- Ta (wire 0.08 mm diameter): Young's modulus (measured) 186.33 GPa
- Mo (commercial purity, 298 K): Young's modulus (measured) 320 GPa
- Al2O3 (ceramic, density 3.8 g/cm3, 298 K): Young's modulus (measured) 343 GPa
- Mg (polycrystal, unreinforced magnesium baseline, extruded, 298 K): Young's modulus (measured) 44.1 GPa
- Cu (electrolytic copper, in tension): Young's modulus (measured) 117 GPa
- MoSi2: Young's modulus (measured) 440 GPa
- SiO2 (amorphous, film): Young's modulus (measured) 71.7 GPa
- Co (α (hcp)): Young's modulus (measured) 210 GPa